{"formula": "Cu (100 K)", "source": "measured", "Seebeck coefficient [μV/K]": 1.19}
{"formula": "Tl2Ba2CaCu2O8 (ceramic, Tl-2212, nominal cations, 300 K)", "source": "measured", "Seebeck coefficient [μV/K]": 1}